{"formula": "CoDyC2 (CeNiC2 type)", "source": "lab-measured", "unit cell": "a = 3.544 Å, b = 4.515 Å, c = 6.036 Å"}
{"formula": "LaF3 (DO6)", "source": "lab-measured", "unit cell": "a = 7.17 Å, c = 7.34 Å"}
{"formula": "KIO3 (monoclinic)", "source": "lab-measured", "unit cell": "a = 8.92 Å, b = 8.92 Å, c = 8.92 Å"}
{"formula": "NdCaAlO4 (tetragonal)", "source": "lab-measured", "unit cell": "a = 3.685 Å, c = 12.12 Å"}
{"formula": "Zr3AlC2 (P63/mmc)", "source": "lab-measured", "unit cell": "a = 3.33 Å, c = 19.95 Å"}
{"formula": "ZrSiO4 (I41/amd, powder, zircon)", "source": "lab-measured", "unit cell": "a = 6.608 Å, c = 5.984 Å"}
{"formula": "MnB4 (monoclinic)", "source": "lab-measured", "unit cell": "a = 5.503 Å, b = 5.367 Å, c = 2.949 Å"}
{"formula": "K2Al4(Si3Al)2O20(OH)4 (muscovite 2M1)", "source": "lab-measured", "unit cell": "a = 5.189 Å, b = 8.996 Å, c = 20.096 Å"}
{"formula": "Cu2Se (berzelianite (cubic), 443 K)", "source": "lab-measured", "unit cell": "a = 5.85 Å"}
{"formula": "BaMn10O20(H2O)3 (psilomelane)", "source": "lab-measured", "unit cell": "a = 9.56 Å, b = 2.88 Å, c = 13.85 Å"}
{"formula": "Fe0.553Pt0.447 (P4/mmm, film, L1_0, epitaxial (001) film on MgO, order parameter 0.72, in-plane c-axis variants present)", "source": "lab-measured", "unit cell": "a = 3.839 Å, c = 3.704 Å"}
{"formula": "VO2 (monoclinic, low-temperature, 298 K)", "source": "lab-measured", "unit cell": "a = 5.743 Å"}
{"formula": "Mn1.68V1.32O4 (Fd-3m, spinel)", "source": "lab-measured", "unit cell": "a = 8.57 Å"}
{"formula": "Fe2B (tetragonal)", "source": "lab-measured", "unit cell": "a = 5.1 Å"}
{"formula": "YbAs2Se4 (orthorhombic)", "source": "lab-measured", "unit cell": "a = 11.34 Å, b = 13.04 Å, c = 3.98 Å"}
{"formula": "Li0.22CoO2 (R-3m)", "source": "lab-measured", "unit cell": "a = 2.81 Å, c = 14 Å"}
{"formula": "KCr(SO4)2 (P321, H3_2 (KAl(SO4)2 type))", "source": "lab-measured", "unit cell": "a = 4.74 Å, c = 8.03 Å"}
{"formula": "RuB1.1 (P-6m2, WC type, approximate composition)", "source": "lab-measured", "unit cell": "a = 2.852 Å, c = 2.855 Å"}
{"formula": "KAlSiO4 (H2_8 type)", "source": "lab-measured", "unit cell": "a = 5.17 Å, c = 8.67 Å"}
{"formula": "ErNi4Au (F-43m, powder, MgSnCu4 type)", "source": "lab-measured", "unit cell": "a = 6.993 Å"}
{"formula": "EuBa2Cu3O7 (heated in O2, oxygen deficiency at most 0.1, 300 K)", "source": "lab-measured", "unit cell": "a = 3.84 Å, b = 3.9 Å, c = 11.712 Å"}
{"formula": "SnTaS3 (tetragonal)", "source": "lab-measured", "unit cell": "a = 4.06 Å, c = 11.87 Å"}
{"formula": "Lu2Ni21B6 (Fm-3m, 298 K)", "source": "lab-measured", "unit cell": "a = 10.624 Å"}
{"formula": "Li4ZrO4 (monoclinic)", "source": "lab-measured", "unit cell": "a = 10.446 Å, b = 5.991 Å, c = 10.205 Å"}
{"formula": "PbSe", "source": "lab-measured", "unit cell": "a = 6.12 Å"}
{"formula": "Fe3O4 (Fd-3m, cubic spinel, cubic phase above Verwey transition)", "source": "lab-measured", "unit cell": "a = 8.394 Å"}
{"formula": "YbB4 (P4/mbm, UB4 type)", "source": "lab-measured", "unit cell": "a = 7.059 Å, c = 3.992 Å"}
{"formula": "CoTe (P63/mmc, NiAs type, 298 K)", "source": "lab-measured", "unit cell": "a = 3.888 Å, c = 5.378 Å"}
{"formula": "PtCu3 (cubic)", "source": "lab-measured", "unit cell": "a = 3.717 Å"}
{"formula": "SiC (α-SiC XIV, rhombohedral, hexagonal axes)", "source": "lab-measured", "unit cell": "a = 3.079 Å, c = 98.11 Å"}
{"formula": "TmRu3B2 (P6/mmm, hexagonal CeCo3B2 type)", "source": "lab-measured", "unit cell": "c = 3.012 Å"}
{"formula": "SrTiO3 (bulk, 298 K)", "source": "lab-measured", "unit cell": "a = 3.905 Å"}